According to lab measurements, ThC0.76 (Fm-3m, B1 (NaCl), disordered, above order-disorder transition at 1100 K) has a linear thermal expansion coefficient of 6.6 10⁻⁶/K.

According to lab measurements, Mg (polycrystal, extruded, 0.047% porosity) has a linear thermal expansion coefficient of 28.6 10⁻⁶/K.

In the laboratory, Ga2O3 (β, along [001], 298 K) shows a linear thermal expansion coefficient of 5.89 10⁻⁶/K.

In the laboratory, Mg0.9Fe0.1SiO3 (perovskite, along b, 250 to 373 K) shows a linear thermal expansion coefficient of 5.4 10⁻⁶/K.

According to lab measurements, Zr (P63/mmc, hcp, in the basal plane, 293 K) has a linear thermal expansion coefficient of 5.5 10⁻⁶/K.

In the laboratory, Pb (commercial purity, typical value) shows a linear thermal expansion coefficient of 29.5 10⁻⁶/K.

According to lab measurements, Sc (800 K) has a linear thermal expansion coefficient of 11.8 10⁻⁶/K.

According to lab measurements, Al (Fm-3m, fcc, 293 K) has a linear thermal expansion coefficient of 22.41 10⁻⁶/K.

According to lab measurements, Na4Zr2Si3O12 (ceramic, NaSICON, 298 to 1073 K) has a linear thermal expansion coefficient of 8.48 10⁻⁶/K.

In the laboratory, SiC (ceramic, mean up to 1100 C, sintered with Al2O3 additive) shows a linear thermal expansion coefficient of 4.8 10⁻⁶/K.

In the laboratory, GaN (P63mc, wurtzite, high temperature, along a) shows a linear thermal expansion coefficient of 5.6 10⁻⁶/K.

According to lab measurements, Sn (tetragonal, along a, 298 K) has a linear thermal expansion coefficient of 15.45 10⁻⁶/K.

According to lab measurements, Fe (83 to 290 K) has a linear thermal expansion coefficient of 9.07 10⁻⁶/K.

According to lab measurements, Al (polycrystal, high purity, annealed) has a linear thermal expansion coefficient of 23.6 10⁻⁶/K.

According to lab measurements, Zr (mean linear, 273 to 373 K) has a linear thermal expansion coefficient of 5.83 10⁻⁶/K.

In the laboratory, NdBa0.5Sr0.5Co2O5.3 (P4/mmm, ceramic, tetragonal double perovskite, mean, in air, 308 to 473 K) shows a linear thermal expansion coefficient of 16.79 10⁻⁶/K.

According to lab measurements, Tl (273 to 373 K) has a linear thermal expansion coefficient of 29 10⁻⁶/K.

According to lab measurements, SiO2 (amorphous, fused quartz, labelled only quartz, 293 K) has a linear thermal expansion coefficient of 0.59 10⁻⁶/K.

In the laboratory, (NH4)2SO4 (mascagnite, along b, 298 K) shows a linear thermal expansion coefficient of 28.4 10⁻⁶/K.

In the laboratory, Al2O3 (ceramic, alumina of density 3.8 g/cm3, not fully dense) shows a linear thermal expansion coefficient of 9 10⁻⁶/K.

In the laboratory, Fe (heavily rounded value) shows a linear thermal expansion coefficient of 12 10⁻⁶/K.

According to lab measurements, Mg (P63/mmc, hcp, in the basal plane) has a linear thermal expansion coefficient of 25.4 10⁻⁶/K.

In the laboratory, GaN (high-pressure grown, 700 K) shows a linear thermal expansion coefficient of 6.2 10⁻⁶/K.

According to lab measurements, Sc2O3 (Ia-3) has a linear thermal expansion coefficient of 8.1 10⁻⁶/K.

According to lab measurements, LiAlSiO4 (β, along a, 298 to 1273 K) has a linear thermal expansion coefficient of 7.8 10⁻⁶/K.

In the laboratory, Al2O3 (R-3c, corundum, ruby, along c) shows a linear thermal expansion coefficient of 5.31 10⁻⁶/K.

According to lab measurements, MnAl2O4 (spinel, listed for 800 °C) has a linear thermal expansion coefficient of 7.9 10⁻⁶/K.

In the laboratory, Al2O3 (polycrystal, α, 5 um grain size) shows a linear thermal expansion coefficient of 4.9 10⁻⁶/K.

According to lab measurements, Al2O3 (ceramic, sintered, 2% porosity, 300 K) has a linear thermal expansion coefficient of 5 10⁻⁶/K.

In the laboratory, BeAl2O4 (olivine, along c) shows a linear thermal expansion coefficient of 6.9 10⁻⁶/K.

According to lab measurements, W (3200 K) has a linear thermal expansion coefficient of 8.8 10⁻⁶/K.

According to lab measurements, Al0.2Ga0.8PO4 (F-43m, powder, high-cristobalite, above the low-high cristobalite transition) has a linear thermal expansion coefficient of 6.4 10⁻⁶/K.